composition	hole mobility (experimental) [m²/(V s)]
CdS (pure, 300 K)	0.005
GaAs (p-type, high purity, approximate maximum versus temperature, 20 K)	3
PbTe	0.048